{"formula": "Ni1.5Cr(CN)6 (Prussian blue type, fcc, hydrated)", "source": "experimental", "magnetic order": "ferromagnetic"}
{"formula": "TmZn (CsCl type)", "source": "experimental", "magnetic order": "ferromagnetic"}